CeAu2Si2 is metallic, so its band gap is 0 eV. Gold dialuminide is metallic, so its band gap is 0 eV.